Laboratory data

ErNi2B2C | experimental | Néel temperature 6.8 K